Measured properties

[measured] BC3 (polycrystal, cubic (c-BC3), nanocrystalline, high-pressure synthesised, zero-pressure value): unit cell = a = 3.589 Å